Experiment gives Fe (293 K) a thermal conductivity of 72.7 W/(m K).